formula, source, Schottky defect formation energy [kJ/mol]
"NaBr (Fm-3m, sodium chloride structure)", measured, 203
NaCl (approximate), measured, 220